{"formula": "Al (polycrystal, polycrystalline average)", "source": "experimental", "Poisson's ratio": 0.356}
{"formula": "W (from Voigt-averaged single-crystal constants)", "source": "experimental", "Poisson's ratio": 0.278}
{"formula": "SiO2 (amorphous, fused silica, fibre, zero strain)", "source": "experimental", "Poisson's ratio": 0.14}
{"formula": "Au (film, 1 um sputtered film on silicon, from fit to SAW dispersion)", "source": "experimental", "Poisson's ratio": 0.419}
{"formula": "SiO2 (quartz, -S12/S11, stress along a, contraction in basal plane, along a, 298 K)", "source": "experimental", "Poisson's ratio": 0.14}
{"formula": "HfC (Fm-3m, NaCl type, sample density 11.94 g/cm3, not fully dense, 298 K)", "source": "experimental", "Poisson's ratio": 0.166}
{"formula": "MgO (ceramic, typical value)", "source": "experimental", "Poisson's ratio": 0.17}
{"formula": "B4C (ceramic, hot-pressed, 99.5% dense)", "source": "experimental", "Poisson's ratio": 0.18}
{"formula": "Hg2Cl2 (tetragonal, isotropic Hill average from single-crystal elastic constants, 298 K)", "source": "experimental", "Poisson's ratio": 0.351}
{"formula": "Si3N4 (ceramic, sintered, mean over range, 300 to 1260 K)", "source": "experimental", "Poisson's ratio": 0.27}
{"formula": "InP (F-43m, zincblende, transverse strain along [11-2], derived from measured elastic constants, along [111], 300 K)", "source": "experimental", "Poisson's ratio": 0.25}
{"formula": "NbO2 (tetragonal, Hill average from single-crystal constants, 296 K)", "source": "experimental", "Poisson's ratio": 0.319}
{"formula": "Cu (99.9% purity, 293 K)", "source": "experimental", "Poisson's ratio": 0.35}
{"formula": "Fe0.651Ni0.349 (polycrystal, 298 K)", "source": "experimental", "Poisson's ratio": 0.259}
{"formula": "Mg (220 K)", "source": "experimental", "Poisson's ratio": 0.285}
{"formula": "Ba8Cu5Si25Ge16 (clathrate, 298 K)", "source": "experimental", "Poisson's ratio": 0.22}